According to lab measurements, Cu2(PO4)(OH) (Pnnm, libethenite) has a density of 3.93 g/cm³.